Q: What resistivity has been measured for C (polycrystal, graphite, 298 K)?
A: 910 μΩ cm.

Task: give the experimental result for Fe (alpha (bcc), 99.9+% purity, 293 K).
Answer: resistivity 9.71 μΩ cm

Task: give the experimental result for U (293 K).
Answer: resistivity 28.7 μΩ cm

Task: give the experimental result for TaAl3.
Answer: resistivity 141.9 μΩ cm

Task: give the experimental result for Cu0.9461Au0.0539 (293 K).
Answer: resistivity 4.33 μΩ cm

Q: What resistivity has been measured for Na (printed as conductivity)?
A: 4.27 μΩ cm.

Task: give the experimental result for Ca24Al28O64 (C12A7 electride, approximate conductivity, fully electron-doped electride, 298 K).
Answer: resistivity 666.7 μΩ cm

Task: give the experimental result for Fe (at 0.88 of melting temperature).
Answer: resistivity 126 μΩ cm

Q: What resistivity has been measured for KC24 (stage 2, conductivity, intercalated graphite, in the basal plane)?
A: 5.88 μΩ cm.

Task: give the experimental result for Bi (electrical conductivity).
Answer: resistivity 120 μΩ cm

Q: What resistivity has been measured for Ni (99.98% pure, 293 K)?
A: 7.48 μΩ cm.

Q: What resistivity has been measured for Pb (293 K)?
A: 20.846 μΩ cm.

Task: give the experimental result for NbC.
Answer: resistivity 25 μΩ cm

Task: give the experimental result for Cu (wire, 293 K).
Answer: resistivity 1.7241 μΩ cm

Task: give the experimental result for Ag5Cd8 (298 K).
Answer: resistivity 13.1 μΩ cm

Task: give the experimental result for MgZn2 (polycrystal, electrical conductivity, deformed sample, 103 K).
Answer: resistivity 8.4746 μΩ cm

Task: give the experimental result for Ni0.70Co0.30 (demagnetized state, 298 K).
Answer: resistivity 26 μΩ cm

Q: What resistivity has been measured for Sb (A7, in the basal plane, 273 K)?
A: 38.6 μΩ cm.

Task: give the experimental result for La (273 K).
Answer: resistivity 55 μΩ cm

Q: What resistivity has been measured for Ni (293 K)?
A: 6.99 μΩ cm.

Q: What resistivity has been measured for Al (A5L conductor grade, 293.15 K)?
A: 2.8264 μΩ cm.

Task: give the experimental result for TaC (face-centred cubic, 293 K).
Answer: resistivity 30 μΩ cm

Task: give the experimental result for Al (high-purity, 293.15 K).
Answer: resistivity 2.6548 μΩ cm

Q: What resistivity has been measured for Pb (273 to 373 K)?
A: 21 μΩ cm.